By experiment, one obtains for PbI2 (P-3m1, CdI2 type, 298 K) a unit cell of a = 4.555 Å, c = 6.977 Å.
By experiment, one obtains for CoAs2 (arsenopyrite, 298 K) a unit cell of c = 5.96 Å.
Measurements on Ni2PSn (T5, Ni2PSn type) yield a unit cell of b = 3.599 Å.
By experiment, one obtains for Ag2S (Pn-3m, high-temperature argentite) a unit cell of a = 4.88 Å.
By experiment, one obtains for Cu2ZrAl (Fm-3m, Cu2MnAl type) a unit cell of a = 6.215 Å.
Measurements on Mn3C (orthorhombic, 298 K) yield a unit cell of a = 4.545 Å, b = 5.103 Å, c = 6.778 Å.
By experiment, one obtains for Pt3Sn (Pm-3m, Cu3Au type (L1_2), from Sn-rich two-phase alloys) a unit cell of a = 3.998 Å.
Measurements on AgGaSe2 (I-42d, powder, chalcopyrite, 301 K) yield a unit cell of a = 5.991 Å, c = 10.885 Å.
Measurements on Fe (γ, cF4, phase stable above 910 C) yield a unit cell of a = 3.647 Å.
By experiment, one obtains for Bi2Mo3O12 a unit cell of a = 7.67 Å, b = 11.548 Å, c = 12.009 Å.
Measurements on MoO3 (molybdite) yield a unit cell of a = 3.962 Å, b = 13.858 Å, c = 3.697 Å.
By experiment, one obtains for KOH(H2O) (setting P1121/a, unique axis c, gamma 109.7 deg) a unit cell of a = 7.887 Å, b = 5.837 Å, c = 5.851 Å.
Measurements on NbB (orthorhombic) yield a unit cell of a = 3.297 Å, b = 8.716 Å, c = 3.164 Å.
Measurements on LiGaSe2 yield a unit cell of b = 8.237 Å.
Measurements on PbTiO3 (P4mm, powder, tetragonal, 300 K) yield a unit cell of a = 3.9 Å, c = 4.151 Å.
Measurements on Ga9Tl3O2S13 (P-6) yield a unit cell of a = 9.598 Å, c = 7.433 Å.